Values from experiment

[experimental] Tl3FeCl5 (I4/mcm, powder, Cs3CoCl5 type): unit cell = a = 8.4 Å, c = 14.74 Å
[experimental] BaTiO3 (tetragonal, just above the 4 C transition, 277 K): unit cell = c = 4.04 Å
[experimental] NaVSe2 (R-3m, type II, NaCrS2 type, 300 K): unit cell = a = 3.73 Å, c = 20.64 Å
[experimental] WC: unit cell = a = 2.9 Å, c = 2.83 Å
[experimental] Ba2PI (R-3m, anti-α-NaFeO2 type): unit cell = a = 4.68 Å, c = 24.69 Å
[experimental] CoO (Fm-3m, rock-salt): unit cell = a = 4.26 Å
[experimental] Al2Ca (Fd-3m, C15 Laves): unit cell = a = 8.02 Å
[experimental] IrSi (orthorhombic): unit cell = a = 5.56 Å, b = 3.21 Å, c = 6.27 Å
[experimental] UGe3 (Pm-3m, Cu3Au type (L1_2)): unit cell = a = 4.21 Å
[experimental] NiCl2(H2O)2 (I2/m setting): unit cell = a = 6.91 Å, b = 6.89 Å, c = 8.83 Å
[experimental] SiC (α, 267-layer): unit cell = a = 3.07 Å
[experimental] Na8(AlSiO4)6(NO3)2 (P-43n, powder, sodalite, formed by in-situ oxidation of nitrite sodalite, 900 K): unit cell = a = 9.13 Å
[experimental] Mg2Ca (P63/mmc, C14): unit cell = a = 6.2 Å, c = 10.2 Å
[experimental] SrHPO4 (triclinic): unit cell = a = 7.18 Å, b = 6.79 Å, c = 7.26 Å
[experimental] CsC8 (KC8 type): unit cell = a = 4.94 Å
[experimental] K4Bi2Br10(H2O)4: unit cell = a = 8.79 Å, b = 22.74 Å, c = 12.86 Å
[experimental] FePt (Fm-3m, film, disordered fcc, approximate, as sputtered at room temperature): unit cell = a = 3.82 Å
[experimental] Zr5Sb3Cu (P63/mcm, Hf5Sn3Cu type): unit cell = a = 8.53 Å, c = 5.79 Å
[experimental] FeSbTe (arsenopyrite type, 298 K): unit cell = b = 6.44 Å
[experimental] Cd(OH)2 (β, hexagonal): unit cell = a = 3.49 Å, c = 4.71 Å
[experimental] Ni3Si (Pm-3m, Cu3Au type): unit cell = a = 3.5 Å
[experimental] CsCl (Pm-3m, CsCl type, derived from density): unit cell = a = 4.13 Å
[experimental] Ni1.16Mg0.84SiO4 (olivine, synthetic specimen): unit cell = a = 4.74 Å, b = 10.16 Å, c = 5.93 Å
[experimental] Ni46.4Mn32.3Ga21.3 (non-modulated tetragonal martensite (NM), cubic parent-phase (L21) axes): unit cell = a = 5.52 Å, c = 6.56 Å
[experimental] PuGe2 (I41/amd, ThSi2 type, along a): unit cell = a = 4.1 Å
[experimental] BaTiO3 (pseudo-cubic perovskite, pseudo-cubic cell): unit cell = a = 4.03 Å
[experimental] SiO2 (α-tridymite): unit cell = c = 81.86 Å
[experimental] Mg3N2 (body-centred cubic): unit cell = a = 9.93 Å
[experimental] UCo (bcc): unit cell = a = 6.36 Å
[experimental] BSr2Ca2Cu3O9 (P4/mmm): unit cell = a = 3.82 Å, c = 13.85 Å
[experimental] Al74Pd16Os10 (1/0 cubic approximant, doubled cubic cell): unit cell = a = 15.5 Å
[experimental] SnS2 (hP3): unit cell = a = 3.64 Å